Laboratory data

Measurements on SiO2 (α-quartz) yield a bulk modulus of 38 GPa.
Measurements on Tb (298 K) yield a bulk modulus of 38.4 GPa.